Experiment gives CeCd3 (Fm-3m, BiLi3 type) a Curie-Weiss temperature of -29 K. Experiments find that UN (modified Curie-Weiss fit with constant term, 100-1000 K) has a Curie-Weiss temperature of -247 K. Experiment gives MnTe (hexagonal layer) a Curie-Weiss temperature of -690 K. Experiment gives (NH4)2MnCl6 (Fm-3m, K2PtCl6 type, fit 67-295 K) a Curie-Weiss temperature of -25 K.